ThOS (tetragonal) | lab-measured | density 8.8 g/cm³
NaBe4SbO7 (P63mc, swedenborgite, natural crystal, minor Ca, Mg, P) | lab-measured | density 4.3 g/cm³
Ca3Al2(SiO4)3 (Ia-3d, garnet, approximate, natural mineral) | lab-measured | density 3.5 g/cm³
Mg2TiO4 (synthetic octahedral crystals, specific gravity) | lab-measured | density 3.5 g/cm³
NdS2 (tetragonal) | lab-measured | density 5.3 g/cm³
Fe2TiO4 (Fd-3m, spinel) | lab-measured | density 4.8 g/cm³
NaSb (P21/c, monoclinic, calculated from crystal structure) | lab-measured | density 4 g/cm³
Fe7Si8O22(OH)2 (grunerite) | lab-measured | density 3.6 g/cm³
U (Im-3m, γ, bcc, high-temperature phase, stable 774-1132 C) | lab-measured | density 18 g/cm³
K2SeO4 (Pnma, phase II, orthorhombic Pnam) | lab-measured | density 3 g/cm³
Cs2MnCl4(H2O)2 (P-1, 293 K) | lab-measured | density 3.2 g/cm³
NaO2 (Pnnm, marcasite type (III), below -77 C) | lab-measured | density 2.2 g/cm³
Sn(PO3)2 (amorphous, 296 K) | lab-measured | density 3.4 g/cm³
TlZrF5 (P21/c) | lab-measured | density 6.1 g/cm³
TiO2 (P42/mnm, rutile) | lab-measured | density 4.3 g/cm³
SrBr2(H2O)6 | lab-measured | density 2.4 g/cm³